What is the bandgap of Na0.5Bi2.5Nb2O9? It is 3.46 eV.

BiRh is a metal ($E_g$ = 0 eV).